Measured properties

When Cu (sublimation enthalpy at 298 K, 298 K) is measured, the cohesive energy is 337.7 kJ/mol.

When C (graphite, enthalpy of atomisation at 298.15 K, 298 K) is measured, the cohesive energy is 716.68 kJ/mol.

When Eu (atomization enthalpy at 298 K, not 0 K, 298 K) is measured, the cohesive energy is 177.4 kJ/mol.

Researchers measured P (heat of atomization at 25 C, 298 K) and found that its cohesive energy is 332 kJ/mol.

Researchers measured Cr (atomization enthalpy of standard state, 298 K) and found that its cohesive energy is 398 kJ/mol.

When USb is measured, the cohesive energy is 930 kJ/mol.

When Y (standard enthalpy of atomisation, 298 K) is measured, the cohesive energy is 423 kJ/mol.

Researchers measured B (enthalpy of atomisation at 298 K, 298.15 K) and found that its cohesive energy is 562.7 kJ/mol.

Researchers measured Nb (sublimation enthalpy to atoms) and found that its cohesive energy is 733 kJ/mol.

When Bi (standard enthalpy of atomisation) is measured, the cohesive energy is 208 kJ/mol.

Researchers measured Th (0 K) and found that its cohesive energy is 597 kJ/mol.

When Rb (sublimation enthalpy to monatomic gas at 298 K, 298 K) is measured, the cohesive energy is 80.9 kJ/mol.

When S (enthalpy of sublimation to atoms) is measured, the cohesive energy is 277 kJ/mol.

When Dy (enthalpy of atomization from standard state, 298 K) is measured, the cohesive energy is 291 kJ/mol.

When Cu (atomisation enthalpy at 298 K from standard-state element, 298 K) is measured, the cohesive energy is 337.4 kJ/mol.

Researchers measured Pd (0 K) and found that its cohesive energy is 376 kJ/mol.

When Sb (standard enthalpy of atomisation, 298 K) is measured, the cohesive energy is 262 kJ/mol.

Researchers measured V (0 K) and found that its cohesive energy is 511 kJ/mol.

When Ag (heat of atomization at 25 C, 298 K) is measured, the cohesive energy is 285 kJ/mol.

Researchers measured Nb (atomisation enthalpy at 298.15 K, 298.15 K) and found that its cohesive energy is 726 kJ/mol.

When Yb (enthalpy of atomisation at 298 K, not 0 K, 298 K) is measured, the cohesive energy is 155.6 kJ/mol.

When Y (atomisation enthalpy at 298 K, 298 K) is measured, the cohesive energy is 421.3 kJ/mol.

Researchers measured Co (atomisation enthalpy at 298 K, 298 K) and found that its cohesive energy is 425.1 kJ/mol.

Researchers measured Ni (standard enthalpy of atomisation from the element's standard state, not 0 K energy) and found that its cohesive energy is 429.5 kJ/mol.